Experimental results

| composition | unit cell, measured |
|---|---|
| Li3Fe(MoO4)3 | a = 5.07 Å, b = 10.48 Å, c = 17.64 Å |
| CaO (Fm-3m, rock salt, 297 K) | a = 4.81 Å |
| Ge1.5Bi2.5Te5 (trigonal) | a = 4.3 Å, c = 17.37 Å |
| ZrSe3 | b = 3.75 Å, c = 9.44 Å |
| ScCuAl (P63/mmc, MgZn2 type) | a = 5.04 Å, c = 8.24 Å |
| KWF6 (powder, tetragonal, KNbF6 type) | c = 10.08 Å |
| Ti2Ag (I4/mmm, MoSi2 type (C11b), converted to the accepted unit cell) | a = 2.96 Å, c = 11.85 Å |
| KAl2(Si3Al)O10(OH)2 (2M2 dioctahedral mica) | a = 8.96 Å, b = 5.17 Å, c = 20.31 Å |